Reported measurements

Task: give the experimental result for K (Im-3m, bcc).
Answer: melting point 336 K

Task: give the experimental result for OsOF5 (I).
Answer: melting point 332.3 K

Q: What melting point has been measured for H2O (ice I, ice point, air-saturated water at 1 atm)?
A: 273.15 K.

Task: give the experimental result for Au (Fm-3m, fcc).
Answer: melting point 1340 K